Reported measurements

| composition | magnetic order, lab-measured |
|---|---|
| Nd2PdGe3 (AlB2-derived hexagonal) | ferromagnetic |
| CrI3 (thin bulk flake) | ferromagnetic |
| Fe2O3 (hematite, with parasitic ferromagnetism) | antiferromagnetic |
| NdRh2Zn20 (powder) | antiferromagnetic |
| CaFeO3 (charge-disproportionated insulating phase, proper screw spin structure) | antiferromagnetic |
| UPS (P4/nmm, ZrSiS type) | ferromagnetic |
| LaMnO3 (perovskite, Jahn-Teller distorted) | antiferromagnetic |
| Ba2NaOsO6 (Fm-3m, double perovskite) | ferromagnetic |
| Ni2MnGa (Fm-3m, L2_1, quenched, L2_1 ordering not suppressed) | ferromagnetic |
| Ca2Fe1.33Mn0.67O5 (Gy-type) | antiferromagnetic |
| YbTiO3 (perovskite, at low temperature; ferromagnetic below Curie temperature) | ferrimagnetic |
| Sr2IrO4 (canted moments, weak ferromagnetic component) | antiferromagnetic |
| FeO (fcc Fe sublattice) | antiferromagnetic |
| Co2TiO4 (inverse spinel, quasi-long-range, coexists with transverse spin-glass state) | ferrimagnetic |
| GdMo6S8 (Chevrel phase, coexists with superconductivity) | antiferromagnetic |
| U(Pt0.98Pd0.02)3 | antiferromagnetic |